Values from experiment

Experiments find that Rb (heat of sublimation) has a cohesive energy of 0.84994 eV per atom. Experiments find that V (heat of sublimation at 298 K, 298 K) has a cohesive energy of 5.34 eV per atom. Experiment gives B (0 K) a cohesive energy of 5.81 eV per atom. Experiments find that Cd (sublimation energy at 0 K, 0 K) has a cohesive energy of 1.17 eV per atom. Experiments find that CdCl2 has a cohesive energy of 2.57 eV per atom. Experiments find that As has a cohesive energy of 2.96 eV per atom. Experiments find that Te (experimental) has a cohesive energy of 2.23 eV per atom. Experiment gives FeF2 a cohesive energy of 4.29 eV per atom.